Values from experiment

composition & method & bond length [Å] \\
\hline
Na (bcc, for Na-Na) & experiment & 3.7 \\
ReCl3 (for Re-Cl) & experiment & 2.5 \\
Ga (Cmce, orthorhombic, Cmca, for Ga-Ga, 298 K) & experiment & 2.5 \\
Fe2C (Pnnm, anti-CaCl2 type, shorter of two Fe-C distances, for Fe-C) & experiment & 1.9 \\
Hg (R-3m, A10, for Hg-Hg, 227 K) & experiment & 3 \\
Li14Be5B(BO3)9 (average in BeO4 groups, for Be-O) & experiment & 1.6 \\
BaO (Fm-3m, rock-salt, for Ba-O) & experiment & 2.8 \\
Ne (Fm-3m, fcc, for Ne-Ne) & experiment & 3.2 \\
Fe2SiO4 (Fd-3m, spinel, tetrahedral site, for Si-O) & experiment & 1.7 \\
Ba (cI2, for Ba-Ba, 298 K) & experiment & 4.3 \\
Eu (cI2, for Eu-Eu, 298 K) & experiment & 4 \\
Sr (hexagonal, for Sr-Sr) & experiment & 4.3 \\